Ca(UO2)2Si6O15(H2O)5 (P2/c, at 589 nm, haiweeite, Bad Gastein specimen, least principal value) by measurement -> refractive index 1.56
Ag2Te (β, long-wavelength limit) by measurement -> refractive index 3.4
Ca2Zn(AsO4)2(H2O)2 (at 589 nm, middle principal value) by measurement -> refractive index 1.71
Ti (film, about 630 nm implied by the tabulated k and absorptivity) by measurement -> refractive index 2.34